compound & method & unit cell \\
\hline
Nb6Ni8Be15 (Fm-3m, G phase, Mg6Cu16Si7 type) & experiment & a = 10.73 Å \\